Going from CaV2O4 to quicklime, the band gap rises from 0.07 eV to 7.0 eV.